Reported measurements

Experiments find that DyPt2Al3 (Cmmm, YPt2Al3 type) has a Curie-Weiss temperature of 1 K. Experiment gives NpAs2 (P4/nmm, ZrSiS type) a Curie-Weiss temperature of 53 K. Experiments find that Rh2MnSn (Fm-3m, L2_1) has a Curie-Weiss temperature of 413 K. Experiment gives Fe (Fm-3m, gamma, fcc, extrapolated from inverse susceptibility of high-temperature gamma phase) a Curie-Weiss temperature of -2800 K. Experiment gives Co0.538Ga0.462 (slow-cooled) a Curie-Weiss temperature of 20 K. Experiment gives MnTe (hexagonal layered magnetic-ion lattice) a Curie-Weiss temperature of -690 K. Experiment gives ZnCr2O4 a Curie-Weiss temperature of -388 K. Experiments find that HoGa2 (P6/mmm, AlB2 type) has a Curie-Weiss temperature of 2 K.